Measured properties

Researchers measured Fe0.5Al0.5 (powder, bcc, disordered, mechanically alloyed 48 h, 16 nm grains, 298 K) and found that its unit cell is a = 2.908 Å. Researchers measured CuTlSe2 (I-42d, chalcopyrite, L.T., 298 K) and found that its unit cell is a = 5.844 Å, c = 11.65 Å. When Rh0.5Cr0.5 (ε hcp, annealed at 1200 C) is measured, the unit cell is a = 2.668 Å, c = 4.249 Å. When CsPbI3 (P4/mbm, β, tetragonal perovskite, high-temperature phase) is measured, the unit cell is a = 8.827 Å, c = 6.299 Å. Researchers measured SrGa0.5Nb0.5O3 (perovskite, cubic or pseudocubic cell) and found that its unit cell is a = 3.948 Å. When HoFeAsO0.9F0.1 (P4/nmm, ZrCuSiAs type, F content approximate) is measured, the unit cell is a = 3.83 Å, c = 8.27 Å. Researchers measured LaBr3 (P63/m, Y(OH)3 type) and found that its unit cell is a = 7.97 Å, c = 4.51 Å. When MoOF4 (monoclinic) is measured, the unit cell is a = 7.84 Å, b = 16.98 Å, c = 5.49 Å. Researchers measured Ca3Pr(PO4)3 (I-43d, powder, eulytite) and found that its unit cell is a = 9.905 Å. Researchers measured Pb3Gd(PO4)3 (I-43d, powder, eulytite) and found that its unit cell is a = 10.299 Å. When UAl7Fe5 (I4/mmm, ThMn12 type) is measured, the unit cell is a = 8.692 Å, c = 5.018 Å. Researchers measured WNi4 (I4/m, β, D1a MoNi4-type) and found that its unit cell is a = 5.73 Å, c = 3.533 Å. Researchers measured In (distorted fcc (face-centred tetragonal cell), 293 to 298 K) and found that its unit cell is a = 4.588 Å, c = 4.938 Å. When Cu2S (chalcocite, orthorhombic) is measured, the unit cell is a = 11.92 Å, b = 27.33 Å, c = 13.44 Å. When Mg1.2Fe1.6V0.2O4 (Fd-3m, spinel, slowly cooled) is measured, the unit cell is a = 8.377 Å. When CuPbAsS3 (seligmannite) is measured, the unit cell is c = 7.636 Å. When Ho10W2O21 (pseudotetragonal) is measured, the unit cell is a = 5.287 Å, c = 5.268 Å. Researchers measured FeSbS (gudmundite) and found that its unit cell is a = 10 Å, b = 5.95 Å, c = 6.73 Å. When Ti4Co4Si7 (I4/mmm, V phase, tetragonal, Ti4Ni4Si7 type) is measured, the unit cell is a = 12.513 Å, c = 4.934 Å. When HoBa2Cu3O7 (orthorhombic 123) is measured, the unit cell is a = 3.841 Å. When TiTe2 (P-3m1, CdI2 type) is measured, the unit cell is c = 6.529 Å. Researchers measured Mg(UO2)2(AsO4)2(H2O)10 (P42/n, novacekite II, synthetic) and found that its unit cell is a = 7.1 Å, c = 20.01 Å. When Yb(OH)3 (hexagonal) is measured, the unit cell is a = 6.2 Å, c = 3.46 Å. Researchers measured CoSO4 (BaSO4 type) and found that its unit cell is c = 6.71 Å.